Reported measurements

Ni (commercial-purity wrought nickel, 298 to 373 K) by measurement -> linear thermal expansion coefficient 13 10⁻⁶/K
LaTi6(PO4)9 (NZP type, along c, 298 to 1073 K) by measurement -> linear thermal expansion coefficient 0.7 10⁻⁶/K
NbC (cubic) by measurement -> linear thermal expansion coefficient 7.4 10⁻⁶/K
Nb2SnC (average over a and c axes) by measurement -> linear thermal expansion coefficient 9.3 10⁻⁶/K
Y3Al5O12 (Yb-doped) by measurement -> linear thermal expansion coefficient 7.5 10⁻⁶/K
CaWO4 (along c, 400 K) by measurement -> linear thermal expansion coefficient 19 10⁻⁶/K
TaC0.984 (γ, 298 to 1267 K) by measurement -> linear thermal expansion coefficient 6.6 10⁻⁶/K
SiC (800 K) by measurement -> linear thermal expansion coefficient 4.9 10⁻⁶/K
ZrSiO4 (I41/amd, zircon, in the basal plane) by measurement -> linear thermal expansion coefficient 3.7 10⁻⁶/K
Ni (473 K) by measurement -> linear thermal expansion coefficient 14 10⁻⁶/K
V (approximate value, 298 K) by measurement -> linear thermal expansion coefficient 8 10⁻⁶/K
NaClO3 (373 K) by measurement -> linear thermal expansion coefficient 50 10⁻⁶/K
MgAl2O4 (Fd-3m, spinel, 298 K) by measurement -> linear thermal expansion coefficient 7.6 10⁻⁶/K
NdBa0.5Sr0.5Co2O5.3 (P4/mmm, ceramic, tetragonal double perovskite, mean, in air, 673 to 873 K) by measurement -> linear thermal expansion coefficient 26 10⁻⁶/K
La0.7Sr0.3Cr0.8Co0.2O3 (ceramic) by measurement -> linear thermal expansion coefficient 14 10⁻⁶/K
Te (P3121, hexagonal) by measurement -> linear thermal expansion coefficient 17 10⁻⁶/K
BaSnO3 (ceramic, cubic, about 95% dense, 300 to 1773 K) by measurement -> linear thermal expansion coefficient 9.3 10⁻⁶/K
Ag (160 K) by measurement -> linear thermal expansion coefficient 17 10⁻⁶/K
WB4 by measurement -> linear thermal expansion coefficient 5.8 10⁻⁶/K
BeO (ceramic, typical value, 773 K) by measurement -> linear thermal expansion coefficient 9.4 10⁻⁶/K
Nd (averaged over directions, 1100 K) by measurement -> linear thermal expansion coefficient 13 10⁻⁶/K
SrTiO3 (approximate value) by measurement -> linear thermal expansion coefficient 9 10⁻⁶/K
Si (substrate) by measurement -> linear thermal expansion coefficient 2.4 10⁻⁶/K
Al2O3 (ceramic, 291 to 1255 K) by measurement -> linear thermal expansion coefficient 9 10⁻⁶/K
Al2O3 (ceramic, nominal 99.5% Al2O3, specific gravity 3.89, 298 to 473 K) by measurement -> linear thermal expansion coefficient 7.1 10⁻⁶/K
S (rhombic, 273 to 373 K) by measurement -> linear thermal expansion coefficient 64 10⁻⁶/K
Cu0.58Ni0.42 (constantan, 60 wt% Cu, 40 wt% Ni, 82 to 289 K) by measurement -> linear thermal expansion coefficient 12 10⁻⁶/K
Si (Fd-3m, diamond cubic, 300 K) by measurement -> linear thermal expansion coefficient 2.6 10⁻⁶/K
LiYF4 (along c) by measurement -> linear thermal expansion coefficient 8.3 10⁻⁶/K
Al2O3 (FP alumina fiber, along fiber axis) by measurement -> linear thermal expansion coefficient 8.5 10⁻⁶/K
Si3N4 (P31c, α, bulk, 298 to 773 K) by measurement -> linear thermal expansion coefficient 2.1 10⁻⁶/K
Mg by measurement -> linear thermal expansion coefficient 27 10⁻⁶/K